Experimental results

UB4 (P4/mbm, UB4 type, Curie-Weiss fit above 450 K, for U) by measurement -> effective paramagnetic moment 3.4 μB
Ni (from measured Curie constant, for Ni) by measurement -> effective paramagnetic moment 1.59 μB
EuFe4Sb12 (Im-3, filled skutterudite, for Eu) by measurement -> effective paramagnetic moment 8.4 μB
Cr(NH3)5I2 (for Cr, 295 K) by measurement -> effective paramagnetic moment 4.87 μB
NdRhIn5 (for Nd, along [001]) by measurement -> effective paramagnetic moment 3.5 μB
V6O11 (metallic phase above 170 K, for V) by measurement -> effective paramagnetic moment 2.06 μB
Na7H4Mn(IO6)3(H2O)17 (Pbcn, for Mn) by measurement -> effective paramagnetic moment 3.84 μB
YbInCu4 (polycrystal, Curie-Weiss fit 100-300 K, above valence transition, for Yb) by measurement -> effective paramagnetic moment 4.17 μB
Ni0.25Mg0.75Al2O4 (Fd-3m, powder, spinel, quenched from 1673 K, for Ni) by measurement -> effective paramagnetic moment 3.21 μB
CoRh2O4 (Fd-3m, spinel, for Co) by measurement -> effective paramagnetic moment 4.55 μB
Co0.2Zn0.8Al2O4 (Fd-3m, spinel, depends on preparation conditions, for Co) by measurement -> effective paramagnetic moment 3.8 μB
CrCl3 (Curie-Weiss fit above about 90 K, for Cr) by measurement -> effective paramagnetic moment 3.85 μB